| Material | $E_g$ (eV) |
|---|---|
| Pb₃P₂S₈ | 2.4 |
| AgIn₅S₈ | 1.8 |